Reported measurements

- KSb: melting point (experimental) 605 °C
- ZnSnP2 (incongruent, peritectic): melting point (experimental) 667 °C
- RbCl: melting point (experimental) 723 °C
- Cu2Sn4S9 (cubic, incongruent): melting point (experimental) 670 °C
- Pm: melting point (experimental) 1042 °C
- PbCl2: melting point (experimental) 492 °C
- UB2: melting point (experimental) 2365 °C
- ZnSe (maximum melting point, under own vapour pressure): melting point (experimental) 1520 °C
- WOF4: melting point (experimental) 104 °C
- TlMnF3: melting point (experimental) 820 °C
- PrAlO3: melting point (experimental) 2080 °C
- Pt0.861Cu0.139 (liquidus): melting point (experimental) 1745 °C